Values from experiment

By experiment, one obtains for K2S (Fm-3m, CaF2 type) a unit cell of a = 7.35 Å.
Measurements on CaO (fcc, 298 K) yield a unit cell of a = 4.81 Å.
By experiment, one obtains for VSi2 (P6222, C40 (CrSi2 type)) a unit cell of a = 4.571 Å, c = 6.372 Å.
Measurements on Sb2O3 (valentinite) yield a unit cell of a = 4.911 Å, b = 12.464 Å, c = 5.412 Å.
By experiment, one obtains for Th3As4 (I-43d, Th3P4 type) a unit cell of a = 8.843 Å.
By experiment, one obtains for CuCo2O4 (Fd-3m, spinel) a unit cell of a = 8.054 Å.
By experiment, one obtains for Se (α, monoclinic) a unit cell of a = 9.054 Å, b = 9.083 Å.
By experiment, one obtains for SiO2 (α-quartz) a unit cell of a = 4.903 Å, c = 5.393 Å.
Measurements on Fe3C yield a unit cell of a = 4.514 Å, b = 5.08 Å.
By experiment, one obtains for SrTiO3 (cubic perovskite type) a unit cell of a = 3.904 Å.
By experiment, one obtains for CrF3 (R-3c, trigonal) a unit cell of a = 4.98 Å, c = 13.22 Å.
By experiment, one obtains for CdS (F-43m, film, cubic (zincblende), chemical bath deposited on glass, annealed in N2 at 400 C) a unit cell of a = 5.806 Å.
By experiment, one obtains for Li0.5Fe1.5MnO4 (spinel, slowly cooled) a unit cell of a = 8.366 Å.
Measurements on Cs3Bi (Fd-3m, Cs3Sb type) yield a unit cell of a = 9.305 Å.
Measurements on Be (P63/mmc, hcp, average of several determinations, 298 K) yield a unit cell of a = 2.286 Å, c = 3.584 Å.
By experiment, one obtains for Cu3YS3 (P-3, trigonal) a unit cell of a = 3.882 Å.
Measurements on LiNbO3 (R3c, ferroelectric, hexagonal axes) yield a unit cell of a = 5.15 Å, c = 13.863 Å.
Measurements on TiS (hexagonal) yield a unit cell of a = 3.41 Å, c = 26.4 Å.
By experiment, one obtains for Pr3Si1.25Se7 (hexagonal) a unit cell of a = 10.527 Å, c = 6.04 Å.
By experiment, one obtains for LaOF (P4/nmm, γ, tetragonal PbFCl type) a unit cell of a = 4.091 Å, c = 5.837 Å.
Measurements on Pr2O2CO3 (P63/mmc) yield a unit cell of a = 4.012 Å, c = 15.693 Å.
By experiment, one obtains for CdEu (Pm-3m, CsCl type) a unit cell of a = 3.96 Å.
By experiment, one obtains for KInSnS4 (trigonal) a unit cell of a = 3.698 Å, c = 24.52 Å.
By experiment, one obtains for TaN0.50 (hcp metal sublattice, N-rich phase boundary) a unit cell of a = 3.048 Å, c = 4.919 Å.